Laboratory data

[lab-measured] C8K (stage 1, along c): resistivity = 300 μΩ cm
[lab-measured] Ag (Fm-3m, fcc, limit for highest purity, annealed, 273 K): resistivity = 1.5 μΩ cm
[lab-measured] Os (polycrystal, 1600 K): resistivity = 58.5 μΩ cm
[lab-measured] Fe0.651Ni0.349 (composition converted from nominal wt% Ni): resistivity = 75 μΩ cm
[lab-measured] Tm (293 K): resistivity = 79 μΩ cm
[lab-measured] WSi2 (film, silicide formed by reaction at 850 C): resistivity = 24 μΩ cm
[lab-measured] Au (bulk value, rounded): resistivity = 2 μΩ cm
[lab-measured] Na (bcc, 293 K): resistivity = 4.77 μΩ cm
[lab-measured] Hf: resistivity = 29.6 μΩ cm
[lab-measured] Cu0.009Ni0.991 (1 wt% Cu, 100 K): resistivity = 1.81 μΩ cm
[lab-measured] Pt0.9078Ru0.0922: resistivity = 31.5 μΩ cm
[lab-measured] Ag (electrolytic silver, 99.98% pure, 291 K): resistivity = 1.629 μΩ cm